{"formula": "Cs3AlF6 (congruent)", "source": "measured", "melting point [°C]": 825}
{"formula": "CaAl4O7 (grossite)", "source": "measured", "melting point [°C]": 1789}
{"formula": "Y2SiO5 (C2/c, ceramic, X2)", "source": "measured", "melting point [°C]": 1950}
{"formula": "Mg2SiO4 (Pnma, forsterite, approximate)", "source": "measured", "melting point [°C]": 1900}
{"formula": "KCN", "source": "measured", "melting point [°C]": 622}
{"formula": "ThSe1.1 (selenium-rich phase boundary)", "source": "measured", "melting point [°C]": 1680}
{"formula": "Mo8Ga40Sn (R-3, rhombohedral, V8Ga41 type, approximate; monoclinic phase found after cooling)", "source": "measured", "melting point [°C]": 833}
{"formula": "TiP (incongruent)", "source": "measured", "melting point [°C]": 1990}
{"formula": "RbF (Fm-3m, NaCl structure)", "source": "measured", "melting point [°C]": 795}
{"formula": "W2B", "source": "measured", "melting point [°C]": 2670}
{"formula": "P4O10 (polymeric)", "source": "measured", "melting point [°C]": 580}
{"formula": "NaBO2(H2O)4 (triclinic)", "source": "measured", "melting point [°C]": 53.5}